Reported measurements

Measurements on Al6Si2O13 (ceramic, mullite, typical dielectric strength, depends on sample thickness and flaws) yield a breakdown field of 0.078 MV/cm.
Measurements on SiO2 (amorphous, film, 12.5 nm gate oxide grown on early SIMOX silicon) yield a breakdown field of 10 MV/cm.
Measurements on SrTiO3 (film, 610 nm sputtered film on LSMO/STO) yield a breakdown field of 6.6 MV/cm.
Measurements on RbCl (optical-frequency field of CO2 laser, not d.c.) yield a breakdown field of 0.93 MV/cm.